Reported measurements

[measured] Au (printed as conductivity, 293 K): resistivity = 2.4 μΩ cm
[measured] Al0.9957Cu0.0043 (polycrystal, 300 K): resistivity = 2.8 μΩ cm
[measured] Cu0.9Zn0.1 (annealed, 80 K): resistivity = 2.3 μΩ cm
[measured] V3Ge2 (298 K): resistivity = 195 μΩ cm
[measured] Pt (residual resistivity subtracted, 100 K): resistivity = 2.7 μΩ cm
[measured] Cu0.030Au0.970 (400 K): resistivity = 4.5 μΩ cm
[measured] Au (polycrystal, wire, given as conductivity, 288 K): resistivity = 2.2 μΩ cm
[measured] Ho (ideal, residual resistivity subtracted, 250 K): resistivity = 71 μΩ cm
[measured] PuP (Fm-3m, NaCl type, 298 K): resistivity = 850 μΩ cm
[measured] ZrC (293 K): resistivity = 60 μΩ cm
[measured] CoSi (film, typical value for thermally formed silicide): resistivity = 150 μΩ cm
[measured] LuIn3 (300 K): resistivity = 14 μΩ cm